Energy gap
- Cs4GeP4S12: 3.1 eV
- SrHgGeSe4: 2.42 eV
- Cr3Ge: 0 eV
- Ca2Ge7O16: 5.5 eV